When AgBr (polaron mass, valence band maximum at L, transverse) is measured, the hole mass is 0.79 m_e.

Researchers measured Si (Fd-3m, diamond, heavy holes, 300 K) and found that its hole mass is 0.54 m_e.

Researchers measured PbTe (single-valley band curvature mass, longitudinal, 298 K) and found that its hole mass is 0.27 m_e.

When CoSb3 (4.1e+18 carriers per cm³, skutterudite, cyclotron mass, p-type) is measured, the hole mass is 0.15 m_e.